Reported measurements

Y3Fe3.9Ga1.1O12 (film) by measurement -> saturation magnetisation 0.0214 T
CoCO3 (spontaneous weak ferromagnetic moment of canted antiferromagnet, not sublattice saturation, in the basal plane) by measurement -> saturation magnetisation 0.0603 T
Fe3.7Co67.3Cr4Si16B9 (amorphous) by measurement -> saturation magnetisation 0.5 T
Y3Fe5O12 (298 K) by measurement -> saturation magnetisation 0.174 T
BaNi0.5Zn0.5Fe17O27 (W-type hexaferrite, 300 K) by measurement -> saturation magnetisation 0.45 T
Fe0.76Al0.24 by measurement -> saturation magnetisation 1.2 T
Ni (Fm-3m, fcc, 300 K) by measurement -> saturation magnetisation 0.616 T
Fe80P16C3B (amorphous, saturation induction) by measurement -> saturation magnetisation 1.49 T
Ni0.9Fe0.1 by measurement -> saturation magnetisation 0.842 T
Gd2.34Tb0.66Fe5O12 (garnet, 298 K) by measurement -> saturation magnetisation 0.0137 T
Mg0.795Mn0.382Fe1.825O4 (ceramic, 8% porosity, 77 K) by measurement -> saturation magnetisation 0.314 T
CoPt (298 K) by measurement -> saturation magnetisation 1.01 T